The energy gap is 0.9 eV for Ca2Sn, 0 eV for LaRuSn3, 0 eV for Cu6Sn5 and 0 eV for Rh4Sn13Sr3.